Reported measurements

[experimental] FeSi2 (β, orthorhombic): unit cell = a = 9.86 Å, b = 7.79 Å, c = 7.83 Å
[experimental] CaAl2Si2O8 (orthorhombic): unit cell = a = 8.22 Å, b = 8.61 Å, c = 4.84 Å
[experimental] Y(OH)2Cl (2s orthorhombic Ln(OH)2Cl type): unit cell = a = 6.24 Å
[experimental] Ta2O5 (monoclinic cell): unit cell = a = 7.32 Å, b = 15.55 Å, c = 10.79 Å
[experimental] MgCl2(H2O)6 (monoclinic): unit cell = a = 9.9 Å, b = 7.15 Å, c = 6.1 Å
[experimental] La1.96Sr0.04CuO4 (oxygen-deficient): unit cell = a = 5.4 Å, b = 5.36 Å, c = 13.17 Å
[experimental] LaGe (FeB type): unit cell = b = 4.13 Å
[experimental] CeCl3(H2O)7 (triclinic reduced Niggli cell, Z=2, 298 K): unit cell = a = 8.28 Å, b = 9.21 Å, c = 8.01 Å
[experimental] SiP (SiP type, orthorhombic): unit cell = b = 20.59 Å
[experimental] CuTb3SiSe7 (hexagonal): unit cell = c = 5.98 Å
[experimental] Cs2CuF6 (non-cubic cell, another preparation): unit cell = a = 8.86 Å, b = 6.27 Å, c = 6.33 Å
[experimental] Ce2SiS5 (La2GeS5 type, monoclinic, unique axis c): unit cell = a = 7.8 Å, b = 7.54 Å, c = 12.52 Å
[experimental] Ag3AuS2 (cubic): unit cell = a = 9.72 Å
[experimental] Ag3InF6 (cryolite type): unit cell = a = 5.93 Å, b = 6.09 Å, c = 8.51 Å
[experimental] U5Ni4Ir (Fd-3m, NaTl type): unit cell = a = 6.32 Å
[experimental] Na5(Al5Si11O32)(H2O)11 (gobbinsite): unit cell = a = 9.8 Å, b = 10.15 Å, c = 10.1 Å
[experimental] Dy2Se3 (I-43d, Th3P4-defect structure): unit cell = a = 8.65 Å
[experimental] Y2ReC2 (powder): unit cell = a = 6.56 Å, b = 5.09 Å, c = 9.84 Å
[experimental] NaAlO2 (orthorhombic): unit cell = a = 5.39 Å, b = 7.03 Å, c = 5.21 Å
[experimental] ZnGeN2 (monoclinic, wurtzite-derived, 298 K): unit cell = a = 3.17 Å, b = 5.19 Å, c = 3.17 Å
[experimental] Na4(BeAlSi4O12)Cl (I-4, tugtupite): unit cell = a = 8.64 Å, c = 8.87 Å
[experimental] Er2S(SiO4) (orthorhombic): unit cell = a = 10.7 Å, b = 12.35 Å, c = 6.84 Å
[experimental] TlLuS2 (R-3m, alpha-NaFeO2 type): unit cell = a = 3.98 Å, c = 22.59 Å
[experimental] Na3Mg(CO3)2Cl (Fd-3, northupite): unit cell = a = 14.01 Å
[experimental] Ni3B (D0_11): unit cell = a = 5.22 Å, b = 6.62 Å, c = 4.39 Å
[experimental] TiO2 (I41/amd, anatase, C-centred tetragonal cell, Z = 8): unit cell = a = 5.36 Å, c = 9.53 Å
[experimental] Fe0.7Al1.3GeO5 (powder, andalusite, 298 K): unit cell = a = 8.03 Å, b = 8.16 Å, c = 5.76 Å
[experimental] Tb2O2S (P-3m1, La2O3 type): unit cell = a = 3.83 Å, c = 6.63 Å
[experimental] Pb10(PO4)6(OH)2 (P63/m, apatite): unit cell = a = 9.87 Å
[experimental] SiS2 (C42 (SiS2 type), Icma setting): unit cell = a = 5.56 Å, b = 5.55 Å, c = 9.54 Å
[experimental] AgGa0.2In0.8Se2 (I-42d, chalcopyrite): unit cell = a = 6.08 Å, c = 11.53 Å
[experimental] EuRbFe4As4 (P4/mmm, 1144): unit cell = a = 3.89 Å, c = 13.3 Å